formula & method & reflectance [%] \\
\hline
Pd2SnCu (Pmmm, at 440 nm, cabriite, R2, polarised, natural mineral) & experiment & 44.5 \\
FeNi2S4 (Fd-3m, at 400 nm, violarite) & experiment & 39 \\